The valence and conduction bands of Cu₂Sn₃S₇ are separated by around 0.93 eV.

With a band gap of approximately 1.95 eV, Cu₂BaSnS₄ is a semiconductor.